Reported measurements

BN (polycrystal, cubic, grain size about 40 nm, maximum of grain-size series) | measured | Vickers hardness 59 GPa